Experimental results

## Fe2F5(H2O)7
Measured results
Néel temperature: 3 K